Experiments find that Cu2ZnSiS4 (wurtz-stannite, 300 K) has a unit cell of a = 7.435 Å, b = 6.396 Å, c = 6.135 Å.
Experiment gives LaC2 (tetragonal) a unit cell of a = 5.551 Å, c = 6.543 Å.
Experiment gives Sn (β) a unit cell of a = 5.83 Å.
Experiments find that Mo2N (γ, L'1) has a unit cell of a = 4.18 Å.